Task: give the experimental result for Al2O3 (α, whisker).
Answer: density 3.9 g/cm³